Experimental results

According to lab measurements, Ni49.5Fe14.5Mn4.0Ga26.0Co6 has a Curie temperature of 420 K.

In the laboratory, Pr0.5Ca0.5Mn0.97Ru0.03O3 shows a Curie temperature of 213 K.